## TaC
Measured results
density: 14800 kg/m³